Measured properties

compound & method & superconducting temperature [K] \\
\hline
Ti50Nb25V25 (polycrystal, homogenized 1400 C and quenched) & experiment & 7.3 \\
Zr0.7Nb0.3Ni2Ga (Fm-3m, Heusler, zero-field-cooled, 2.5 mT) & experiment & 2.3 \\
Bi2Sr2CuO6 (Bi-2201) & experiment & 12 \\
MoN0.65 (film, cubic, onset, on MgO, grown at 40 mTorr) & experiment & 4.8 \\